Values from experiment

Measurements on GaAs (F-43m, zinc blende, direct, extrapolated to 0 K, 0 K) yield a band gap of 1.52 eV. By experiment, one obtains for Cu2ZnGeSe4 (film, kesterite, direct, Cu-poor Zn-rich absorber, from PL peak, photoluminescence) a band gap of 1.4 eV. By experiment, one obtains for Cu2O (direct, formed by oxidation in air at 1000-1030 C) a band gap of 2.1 eV. By experiment, one obtains for Si2Sb2Te5 (amorphous) a band gap of 0.89 eV. By experiment, one obtains for ZnSe (F-43m, zincblende, direct, 300 K) a band gap of 2.71 eV. By experiment, one obtains for Al0.45Ga0.55As (at direct-indirect crossover) a band gap of 1.98 eV. Measurements on TiO2 (I41/amd, anatase) yield a band gap of 3.15 eV. By experiment, one obtains for AgBr (indirect, cryogenic temperature) a band gap of 2.71 eV. Measurements on AgGaGe3S8 (orthorhombic, before annealing) yield a band gap of 2.89 eV. Measurements on Ga2O3 (approximate value) yield a band gap of 4.9 eV. By experiment, one obtains for PbS (Fm-3m, halite, 0 K) a band gap of 0.28 eV. By experiment, one obtains for Ga2O3 (R-3c, α, corundum, direct) a band gap of 5.3 eV.